Reported measurements

composition, source, refractive index
ZnSe (infrared transmission band), measured, 2.4
"RbBr (Fm-3m, at 486 nm, rock-salt)", measured, 1.5646